Measured properties

composition, source, Néel temperature [K]
LuMnO3 (hexagonal), measured, 90
Mn0.99Co0.01O, measured, 118
CeRuSiH (upper of two antiferromagnetic transitions), measured, 7.5
"YBa2Cu3O6.2 (upper transition, Cu plane spins)", measured, 400
"DyCoO3 (Pnma, GdFeO3 type, for Dy)", measured, 3.6
"Mn (Fm-3m, γ (A1), stabilized with Cu)", measured, 450
"NdPdSb (P63/mmc, CaIn2 type)", measured, 11
EuNiO3, measured, 205
FeAsO4(H2O)0.75, measured, 49
"Gd2NiGe3 (P6/mmm, polycrystal, AlB2-derived hexagonal, from slope change in resistance)", measured, 5.5
BaNi2(PO4)2, measured, 23.6
Mn3ZnN (antiperovskite), measured, 183
"CoTiO3 (rhombohedral, corundum-related)", measured, 38
"Y2Ir2O7 (Fd-3m, pyrochlore, onset of long-range all-in/all-out Ir order)", measured, 150
"NdAgSn (P63/mmc, CaIn2 type)", measured, 7
Nd0.5Sr0.5MnO3 (ferromagnetic to CE-type antiferromagnetic charge-ordered transition), measured, 160
"SeMnO3 (powder, distorted perovskite)", measured, 53.5
NiCl2, measured, 49.55
"YBa2Cu3O6.1 (polycrystal, tetragonal, approximate, Cu(2) spins)", measured, 400
DyCo2Si2 (I4/mmm), measured, 21
Pd2MnAl (disordered), measured, 240
Ce0.85La0.15In3 (rounded value), measured, 8
CeAg2In, measured, 2.7
Fe0.552Mg0.448Cl2, measured, 8.5